Laboratory data

## Cu2Sn3S7 (monoclinic)
Lab-measured results
unit cell: a = 12.68 Å

## TlBa2CaCu2O7 (tetragonal)
Lab-measured results
unit cell: a = 3.85 Å, c = 12.75 Å

## MoC (fcc)
Lab-measured results
unit cell: a = 4.281 Å

## PrScO3 (orthorhombic, Pnma setting)
Lab-measured results
unit cell: a = 5.78 Å, b = 8.025 Å, c = 5.608 Å

## Pu3Zn22 (I41/amd)
Lab-measured results
unit cell: a = 8.85 Å, c = 21.18 Å

## Mg (cph)
Lab-measured results
unit cell: a = 3.21 Å

## Pb4.5Na0.5(PO4)2.5(SiO4)0.5 (apatite)
Lab-measured results
unit cell: a = 9.76 Å, c = 7.25 Å

## Sm (rhombohedral (ABABCBCAC), hexagonal axes, 298 K)
Lab-measured results
unit cell: a = 3.629 Å, c = 26.207 Å

## ErBa2Cu3O6.24 (tetragonal, annealed in vacuum)
Lab-measured results
unit cell: a = 3.854 Å, c = 11.796 Å

## AsI3 (hR8)
Lab-measured results
unit cell: a = 7.18 Å

## Na0.7FePO4
Lab-measured results
unit cell: a = 10.289 Å, b = 6.082 Å, c = 4.937 Å

## K3Sb (hP8)
Lab-measured results
unit cell: a = 6.04 Å